[experimental] I8Si44.5I1.5 (298 K): density = 3.6 g/cm³
[experimental] Ag2Se (high-naumanite, cubic, 443 K): density = 7.9 g/cm³
[experimental] CaCO3(H2O)6 (C2/c, ikaite, directly measured): density = 1.8 g/cm³
[experimental] Fe3C (Pnma, Fe3C type, orthorhombic): density = 7.7 g/cm³
[experimental] EuO: density = 8.2 g/cm³
[experimental] Ca0.6Sm0.4TiO3 (Pnma, ceramic, orthorhombic perovskite, X-ray density, 298 K): density = 5.3 g/cm³
[experimental] KAlSi3O8 (orthoclase (K-feldspar)): density = 2.6 g/cm³
[experimental] Mn (Fm-3m, γ, fcc (A1), 1368 K): density = 6.3 g/cm³
[experimental] Pb (298 K): density = 11 g/cm³
[experimental] Cs2KVF6 (Fm-3m, powder, elpasolite): density = 4.2 g/cm³
[experimental] Ag2S: density = 7.2 g/cm³
[experimental] Se (trigonal, 290 K): density = 4.8 g/cm³